Reported measurements

Au (cubic, 0 K) | experimental | longitudinal speed of sound 3.355 km/s
Si (298 K) | experimental | longitudinal speed of sound 8.4 km/s
TlPbI3 (along b) | experimental | longitudinal speed of sound 1.807 km/s
MgF2 (P42/mnm, polycrystal, rutile) | experimental | longitudinal speed of sound 7.4 km/s
Bi (solid, probably near melting point) | experimental | longitudinal speed of sound 2.3 km/s
B4C (ceramic, density 2.51 g/cm3) | experimental | longitudinal speed of sound 13.9 km/s
C (Fd-3m, film, diamond, CVD diamond, (111) orientation, along [111]) | experimental | longitudinal speed of sound 18.8 km/s
KI (Fm-3m, rock salt, Hill average of single-crystal constants, 295 K) | experimental | longitudinal speed of sound 2.536 km/s
CaF2 (along [100], 293 K) | experimental | longitudinal speed of sound 7.19 km/s
RbMnF3 (Pm-3m, perovskite, Hill average of measured single-crystal constants, 300 K) | experimental | longitudinal speed of sound 5.115 km/s
SiO2 (α, along X) | experimental | longitudinal speed of sound 5.7 km/s
Al2O3 (corundum, mean value for mineral) | experimental | longitudinal speed of sound 11 km/s